CoO (298 K) was studied experimentally, and its formation enthalpy equals -240 kJ/mol.
MgZn2 (P63/mmc, MgZn2 type (C14), 298 K) was studied experimentally, and its formation enthalpy equals -32.7 kJ/mol.
PuI3 was studied experimentally, and its formation enthalpy equals -556 kJ/mol.
Fe2(MoO4)3 was studied experimentally, and its formation enthalpy equals -2937 kJ/mol.